- Zr (for Zr-Zr, 298 K): bond length (measured) 3.179 Å
- TaS3 (monoclinic, longest of three S-S pair distances, for S-S): bond length (measured) 2.835 Å